In the laboratory, AgCl (160 K) shows an elastic constant C12 of 39 GPa.
According to lab measurements, HIO3 (α, constant electric field) has an elastic constant C12 of 16 GPa.
According to lab measurements, GaSe (P-6m2, ε) has an elastic constant C12 of 28 GPa.
According to lab measurements, MgAl2O4 (spinel, 1000 K) has an elastic constant C12 of 154 GPa.
In the laboratory, Ca3Fe2Si3O12 (Ia-3d, andradite, garnet, 96 mol% andradite, 298 K) shows an elastic constant C12 of 92 GPa.
In the laboratory, Mg2SiO4 (forsterite (olivine)) shows an elastic constant C12 of 66 GPa.
In the laboratory, Yb (Fm-3m, fcc) shows an elastic constant C12 of 10 GPa.
In the laboratory, NaCl (Fm-3m, halite, 298 K) shows an elastic constant C12 of 13 GPa.
According to lab measurements, NaBr (80 K) has an elastic constant C12 of 9.9 GPa.
According to lab measurements, Cu (298 K) has an elastic constant C12 of 120 GPa.